Values from experiment

UO2.098 by measurement -> density 10.94 g/cm³
Pt0.899Ir0.101 by measurement -> density 21.53 g/cm³